compound & method & cohesive energy [kJ/mol] \\
\hline
Pd (enthalpy of atomization at 298 K, from standard state, 298 K) & experiment & 376.6 \\
Cr (298 K) & experiment & 396.6 \\